Experimental results

## Er3Fe5O12 (Ia-3d, garnet, spontaneous moment extrapolated to 0 K, 0 K)
Lab-measured results
saturation moment per atom: 0.58 μB

## Mn3O4 (spinel)
Lab-measured results
saturation moment per atom: 0.264 μB

## Co (Fm-3m, fcc)
Lab-measured results
saturation moment per atom: 1.8 μB

## MnFe0.5Cr1.5O4 (spinel)
Lab-measured results
saturation moment per atom: 0.114 μB

## Er3Fe5O12 (Ia-3d, garnet)
Lab-measured results
saturation moment per atom: 0.5775 μB

## MnFe2O4 (Fd-3m, polycrystal, spinel, quenched from 1150 C, inversion 0.11-0.12, 4.2 K)
Lab-measured results
saturation moment per atom: 0.641 μB

## Mg1.5FeSn0.5O4 (Fd-3m, spinel, 77 K)
Lab-measured results
saturation moment per atom: 0.11 μB

## Mg1.2Fe1.6V0.2O4 (Fd-3m, spinel, slowly cooled)
Lab-measured results
saturation moment per atom: 0.154 μB